Laboratory data

By experiment, one obtains for Li2Si2O5 (polycrystal, O 1s, bridging oxygen, lower component, glass ceramic crystallized at 1 atm, for O) a core-level binding energy of 531.7 eV.
Measurements on Ca2GaTaO6 (powder, 1s, lattice oxygen, 0.03 Sm3+ doped, C 1s at 284.6 eV, for O) yield a core-level binding energy of 530.47 eV.
Measurements on LaTi0.4Cu0.6O3 (perovskite, O 1s, spent catalyst after H2 reduction and CO hydrogenation, for O) yield a core-level binding energy of 529.9 eV.
Measurements on Na2MoO4 (3d5/2, C 1s = 285.0 eV reference, for Mo) yield a core-level binding energy of 232.6 eV.
Measurements on Se (3d3/2, from valence band top, for Se) yield a core-level binding energy of 55.5 eV.
Measurements on Se (3d5/2, for Se) yield a core-level binding energy of 54.64 eV.
Measurements on CuCl2 (2p3/2, screened final-state peak, for Cu) yield a core-level binding energy of 934.9 eV.
By experiment, one obtains for TaC0.90 (disordered, 4f5/2, for Ta) a core-level binding energy of 25.25 eV.
Measurements on Bi12O15Cl6 (powder, 1s, C 1s at 284.6 eV, nanosheets about 20 nm thick, for O) yield a core-level binding energy of 529.4 eV.
Measurements on V (3p, for V) yield a core-level binding energy of 37 eV.
By experiment, one obtains for HgS (4f7/2, for Hg) a core-level binding energy of 100.6 eV.
Measurements on TiO2 (anatase, O 1s, lattice oxygen, nanotube array, for O) yield a core-level binding energy of 529.7 eV.
Measurements on C3N4 (powder, graphitic, N 1s, three-coordinate N in N-(C)3, nanosheets, for N) yield a core-level binding energy of 400.1 eV.
Measurements on TiO2 (film, 2p3/2, oxide on Ti worn at 400 C, approximate, for Ti) yield a core-level binding energy of 458.5 eV.
By experiment, one obtains for I (4p, for I) a core-level binding energy of 123 eV.
By experiment, one obtains for Lu2O3 (1s, referenced to C 1s at 285.0 eV, for O) a core-level binding energy of 529.7 eV.
By experiment, one obtains for Mn (2p1/2, for Mn) a core-level binding energy of 649.7 eV.
By experiment, one obtains for NiO (O 1s, for O) a core-level binding energy of 529.1 eV.
Measurements on Fe2O3 (1s, species in wear transfer film, C 1s at 284.8 eV, for O) yield a core-level binding energy of 530.2 eV.
By experiment, one obtains for Ru (N3 edge (4p3/2), for Ru) a core-level binding energy of 43.2 eV.
Measurements on CuO (film, 2p1/2, C 1s at 284.8 eV, for Cu) yield a core-level binding energy of 953.6 eV.
By experiment, one obtains for CuInS2 (2p, for S) a core-level binding energy of 162 eV.
Measurements on NiO (1s, referenced to adventitious C 1s at 284.9 eV, for O) yield a core-level binding energy of 530 eV.
Measurements on Ni0.5Mg0.5Fe2O4 (Fd-3m, powder, spinel, Mg 1s, tetrahedral component, nanocrystalline powder, for Mg) yield a core-level binding energy of 1305.6 eV.